Laboratory data

[measured] CaRh1.2Sn4.5 (phase I, primitive cubic): unit cell = a = 9.7 Å
[measured] Be3Al2Si6O18 (P6/mcc, beryl): unit cell = a = 9.21 Å, c = 9.2 Å
[measured] Al3(OH)3(PO4)2(H2O)5 (wavellite): unit cell = a = 9.6 Å, b = 17.31 Å, c = 6.98 Å
[measured] CsCr(SO4)2(H2O)12 (alum): unit cell = a = 12.4 Å
[measured] Cu5FeS4 (cubic high-temperature form, phase stable above 228 C): unit cell = a = 5.5 Å
[measured] SbTeI (PbCl2 type): unit cell = a = 10.8 Å, b = 9.18 Å, c = 4.23 Å
[measured] Pd5Pu3 (orthorhombic): unit cell = a = 9.2 Å, b = 7.16 Å, c = 9.77 Å
[measured] PuB (cubic): unit cell = a = 4.92 Å